Experimental results

Task: give the experimental result for AgAsS2 (smithite).
Answer: density 4.88 g/cm³

Q: What density has been measured for Na2SO4(H2O)10 (given as specific gravity)?
A: 1.46 g/cm³.

Task: give the experimental result for Na2S2O3(H2O)5 (293 to 298 K).
Answer: density 1.73 g/cm³

Task: give the experimental result for KAlSiO4 (kalsilite, hexagonal, specific gravity of mineral).
Answer: density 2.61 g/cm³

Q: What density has been measured for Al2SiO5 (andalusite, 298 K)?
A: 3.144 g/cm³.

Q: What density has been measured for Si3N4 (P63/m, powder, β, X-ray density)?
A: 3.196 g/cm³.

Task: give the experimental result for FeS2 (Pnnm, marcasite, printed as specific gravity).
Answer: density 4.89 g/cm³

Q: What density has been measured for CuTeO3(H2O) (Pmma, graemite)?
A: 4.24 g/cm³.

Task: give the experimental result for Ag2S (P21/c, α, monoclinic).
Answer: density 7.26 g/cm³

Q: What density has been measured for Th2N2S (P-3m1, Ce2O2S type, X-ray density)?
A: 9.04 g/cm³.

Q: What density has been measured for Rh2Ge (calculated from X-ray cell)?
A: 11.2 g/cm³.

Task: give the experimental result for BC0.47N0.85 (cubic, calculated from lattice parameter).
Answer: density 3.356 g/cm³

Q: What density has been measured for TlAl(SO4)2(H2O)12 (alum, 298 K)?
A: 2.322 g/cm³.

Q: What density has been measured for Pb(ClO4)2(H2O)3 (298 K)?
A: 2.6 g/cm³.

Task: give the experimental result for NaCaB5O6(OH)6(H2O)5 (P-1, ulexite, from X-ray cell).
Answer: density 1.955 g/cm³

Task: give the experimental result for MnCl2(H2O)4 (specific gravity).
Answer: density 2.0146 g/cm³